Values from experiment

Task: give the experimental result for ZnSe.
Answer: Knoop hardness 100 kgf/mm²

Task: give the experimental result for Y2O3 (ceramic, cubic).
Answer: Knoop hardness 800 kgf/mm²

Task: give the experimental result for ZrSiO4.
Answer: Knoop hardness 1000 kgf/mm²

Q: What Knoop hardness has been measured for B (100 g load, arc-melted, purity above 99.5%)?
A: 3300 kgf/mm².

Q: What Knoop hardness has been measured for B4C (moulded)?
A: 2230 kgf/mm².

Task: give the experimental result for Si3N4 (ceramic, hot pressed).
Answer: Knoop hardness 1954 kgf/mm²

Task: give the experimental result for TiC0.80 ((001) face, along [1-10], 298 K).
Answer: Knoop hardness 2300 kgf/mm²

Q: What Knoop hardness has been measured for SiC (R3m, 15R)?
A: 3059 kgf/mm².

Task: give the experimental result for Cu (polycrystal, electrodeposited, fluoborate bath, fibrous structure).
Answer: Knoop hardness 56 kgf/mm²

Q: What Knoop hardness has been measured for TiC (298 K)?
A: 2190 kgf/mm².

Task: give the experimental result for Au.
Answer: Knoop hardness 60 kgf/mm²

Task: give the experimental result for BeO (ceramic, 99.5% BeO ceramic, specific gravity 2.88).
Answer: Knoop hardness 1300 kgf/mm²

Task: give the experimental result for Fe3Al2(SiO4)3 (garnet).
Answer: Knoop hardness 1360 kgf/mm²

Q: What Knoop hardness has been measured for UO2 (500 g load, stoichiometric UO2.00)?
A: 640 kgf/mm².

Q: What Knoop hardness has been measured for NaNO3?
A: 19 kgf/mm².

Task: give the experimental result for Al2O3 (corundum, 100 g load, average).
Answer: Knoop hardness 2000 kgf/mm²

Q: What Knoop hardness has been measured for HoB66 (polycrystal, 100 g load)?
A: 2340 kgf/mm².

Task: give the experimental result for Si3N4 (ceramic, pressureless sintered, 0.5 kg load).
Answer: Knoop hardness 1360 kgf/mm²

Q: What Knoop hardness has been measured for Cd0.96Zn0.04Te (F-43m, zincblende)?
A: 102 kgf/mm².

Q: What Knoop hardness has been measured for MnS (Fm-3m, (100) face, NaCl type, along [100])?
A: 122 kgf/mm².

Task: give the experimental result for HfC (100 g load).
Answer: Knoop hardness 2533 kgf/mm²

Q: What Knoop hardness has been measured for MnS ((100) face, α, along = long axis of indent, along [010], 203 K)?
A: 170 kgf/mm².

Q: What Knoop hardness has been measured for VN (approximate)?
A: 1500 kgf/mm².

Task: give the experimental result for BN (cubic (Borazon)).
Answer: Knoop hardness 4700 kgf/mm²

Task: give the experimental result for NaCl.
Answer: Knoop hardness 15.2 kgf/mm²

Q: What Knoop hardness has been measured for BN (cubic, 100 g load, average)?
A: 4700 kgf/mm².

Q: What Knoop hardness has been measured for KCl (Fm-3m, NaCl type)?
A: 8 kgf/mm².

Q: What Knoop hardness has been measured for NaCl (Fm-3m, rocksalt, along [100])?
A: 18.7 kgf/mm².

Q: What Knoop hardness has been measured for Pb (fcc)?
A: 7 kgf/mm².

Task: give the experimental result for Al2O3 (R-3c, corundum, melt grown, indenter axis perpendicular to c, after thermal treatment, in the basal plane).
Answer: Knoop hardness 2720 kgf/mm²

Q: What Knoop hardness has been measured for Y2O3 (cubic, 293 K)?
A: 770 kgf/mm².

Task: give the experimental result for Fe2O3 (R-3c, hematite, 100 g load).
Answer: Knoop hardness 750 kgf/mm²